## Au (minimum over crystal directions)
Lab-measured results
Young's modulus: 41 GPa

## La (P63/mmc, dhcp)
Lab-measured results
Young's modulus: 38 GPa

## Al2O3 (ceramic, 99% Al2O3 ceramic)
Lab-measured results
Young's modulus: 360 GPa

## Cu (whisker, along its axis)
Lab-measured results
Young's modulus: 97 GPa

## Co (α (hexagonal), 293 K)
Lab-measured results
Young's modulus: 215 GPa

## Ni (soft)
Lab-measured results
Young's modulus: 199.5 GPa

## Ru (cph)
Lab-measured results
Young's modulus: 417 GPa

## W (along [100])
Lab-measured results
Young's modulus: 385 GPa

## B4C (ceramic, hot-pressed, minor free carbon phase)
Lab-measured results
Young's modulus: 465 GPa

## SiO2 (amorphous, film, TEOS oxide, simulation input)
Lab-measured results
Young's modulus: 59 GPa

## YBa2Cu3O7 (along c)
Lab-measured results
Young's modulus: 143 GPa

## C (diamond)
Lab-measured results
Young's modulus: 1054 GPa

## WC
Lab-measured results
Young's modulus: 704 GPa

## Au (Fm-3m, fcc, hard-drawn metal)
Lab-measured results
Young's modulus: 78.5 GPa

## Ti (annealed 24 h at 900 C, water quenched, 298 K)
Lab-measured results
Young's modulus: 117 GPa

## MgO (along [110])
Lab-measured results
Young's modulus: 316 GPa

## Si (film, polycrystalline silicon)
Lab-measured results
Young's modulus: 161 GPa

## CaF2
Lab-measured results
Young's modulus: 98.6 GPa

## Al2O3 (ceramic, engineering ceramic, not fully dense (3.7 g/cm3))
Lab-measured results
Young's modulus: 350 GPa

## C (diamond)
Lab-measured results
Young's modulus: 1210 GPa

## MgAl2O4 (ceramic)
Lab-measured results
Young's modulus: 273 GPa

## Dy (low reliability)
Lab-measured results
Young's modulus: 63.1 GPa

## CsCdBr3 (P63/mmc, E1 = E2, approximate, in the basal plane)
Lab-measured results
Young's modulus: 22.2 GPa

## Nb (polycrystal, compact niobium, 870 K)
Lab-measured results
Young's modulus: 104 GPa